Na2(OH)(NO3) was studied experimentally, and its melting point equals 544 K.
As measured, Se (β, hexagonal) is found to have a melting point of 490 K.
As measured, Cr2O3 (R-3c, α-Al2O3 type) is found to have a melting point of 2570 K.
As measured, Ag2SnSe3 (melting or peritectic decomposition) is found to have a melting point of 763 K.
Sn (I41/amd, β (white tin), tetragonal) was studied experimentally, and its melting point equals 505 K.
Ag2ZnGeS4 (α, incongruent (peritectic)) was studied experimentally, and its melting point equals 977 K.
As measured, MgI2 is found to have a melting point of 923 K.
As measured, AgSbTe2 (composition may be Ag19Sb29Te52) is found to have a melting point of 830 K.
As measured, CdSe (maximum melting point, at 41 kPa) is found to have a melting point of 1510 K.
As measured, SmCrO3 (approximate) is found to have a melting point of 2660 K.
ICN was studied experimentally, and its melting point equals 420 K.
As measured, PbS (Fm-3m, rock salt) is found to have a melting point of 1390 K.
As measured, Yb4Si3O12 is found to have a melting point of 2200 K.
Nd was studied experimentally, and its melting point equals 1300 K.
Cu (freezing point, ITS-90 fixed point) was studied experimentally, and its melting point equals 1360 K.
As measured, BaCl2 (cubic) is found to have a melting point of 1230 K.
As measured, Mo is found to have a melting point of 2870 K.
C2N2 was studied experimentally, and its melting point equals 245 K.
CdNa4(P3O9)2 was studied experimentally, and its melting point equals 968 K.
As measured, Cu3SbSe4 (may be onset of peritectic decomposition) is found to have a melting point of 723 K.
As measured, CoCl2 (R-3m, CdCl2 type) is found to have a melting point of 1010 K.
As measured, Al2S3 (P63mc, wurtzite) is found to have a melting point of 1400 K.
As measured, Kr (Fm-3m, fcc) is found to have a melting point of 116 K.
Sc (cubic) was studied experimentally, and its melting point equals 1810 K.